As measured, Ru (hexagonal) is found to have a superconducting temperature of 0.5 K.